Measured properties

composition	band gap (experimental) [eV]
CdSb	0.52
CdTe (F-43m, zincblende, 75 K)	1.6
WSe2 (approximate)	1.1
CdSb (orthorhombic)	0.49
Si (Fd-3m, diamond, indirect)	1.17
Si (approximate, 0 K)	1.2
MnO (Fm-3m, manganosite)	3.6
CrSBr (FeOCl type, electronic gap, approximate)	1.5
HfS2 (P-3m1, C6, indirect)	1.96
GaP (indirect, conduction band minimum at X)	2.26
C (Fd-3m, diamond, indirect, to X; spin-orbit splitting removed)	5.48
BP (sphalerite, approximate, 298 K)	2.1
Ga0.18In0.82As0.39P0.61	1.11
Cd3P2 (tetragonal, low (cryogenic) temperature)	0.55
BiOBr (P4/nmm, matlockite, approximate value)	2.7
WSe2 (2H, bulk)	1.2
MnTe (P63/mmc, NiAs type)	1.27
HfO2 (indirect)	5.65
B (R-3m, β-rhombohedral, indirect interband, 10B enriched, extrapolated to 0 K, 0 K)	1.45
CuGaS2 (chalcopyrite)	2.44
GeSe (Pnma, orthorhombic)	1.0
Si (Fd-3m, diamond, 300 K)	1.13
Cs3Sb2I9 (vacancy-ordered perovskite, direct)	1.89
NaBr (Fm-3m)	7.1